Measured properties

According to lab measurements, Ni0.889Cr0.111 (solid solution, 10 wt% Cr) has a resistivity of 69 μΩ cm.
In the laboratory, Nb0.375V0.375Ta0.25CoSb (polycrystal, 1.5e+22 carriers per cm³, half-Heusler, hot pressed, nominal composition, small amount of impurities, 298 K) shows a resistivity of 1446 μΩ cm.
In the laboratory, Co (α, hcp, 273 K) shows a resistivity of 5.56 μΩ cm.
In the laboratory, Zr (α, 293 K) shows a resistivity of 42.4 μΩ cm.
In the laboratory, Sc (electrical conductivity, 273 K) shows a resistivity of 52.6 μΩ cm.
In the laboratory, Ir (fcc) shows a resistivity of 4.7 μΩ cm.
According to lab measurements, Bi2.2Sr1.8Ca1.05Cu2.0855Li0.0645O8 (in the basal plane, 125 K) has a resistivity of 120 μΩ cm.
According to lab measurements, Mn (I-43m, α, low-purity sample, residual resistance ratio about 5-10, 298 K) has a resistivity of 154 μΩ cm.
In the laboratory, Ti (α (hcp), 273 K) shows a resistivity of 39 μΩ cm.
In the laboratory, Mg (electrical conductivity, 298 K) shows a resistivity of 4.46 μΩ cm.
According to lab measurements, Mo has a resistivity of 5.65 μΩ cm.
In the laboratory, Cu (300 K) shows a resistivity of 1.73 μΩ cm.
According to lab measurements, Yb (α, 298 K) has a resistivity of 25 μΩ cm.
According to lab measurements, Fe0.011Ni0.989 (273 K) has a resistivity of 7.17 μΩ cm.
In the laboratory, Zr (electrical conductivity) shows a resistivity of 40 μΩ cm.
In the laboratory, Cu0.284Ni0.716 (alloy, composition converted from wt%, 300 K) shows a resistivity of 42.34 μΩ cm.
In the laboratory, Li (298 K) shows a resistivity of 9.32 μΩ cm.
In the laboratory, Pu (γ, orthorhombic, high-temperature phase, true measurement temperature unclear) shows a resistivity of 110 μΩ cm.
According to lab measurements, Au0.96Zn0.04 (ordered solid solution) has a resistivity of 5.82 μΩ cm.
According to lab measurements, Pd (ideal, residual resistivity subtracted, 160 K) has a resistivity of 5.19 μΩ cm.
In the laboratory, Li (ideal, residual resistivity subtracted, 250 K) shows a resistivity of 7.613 μΩ cm.
According to lab measurements, Ce (Fm-3m, fcc) has a resistivity of 76.9 μΩ cm.
In the laboratory, Co64B24C12 (amorphous, 298 K) shows a resistivity of 130 μΩ cm.
In the laboratory, Ag0.899Pd0.101 (90 wt% Ag, 400 K) shows a resistivity of 6.59 μΩ cm.